When NH4NO3 (P-421m, NH4NO3 (2), tetragonal) is measured, the unit cell is a = 5.74 Å.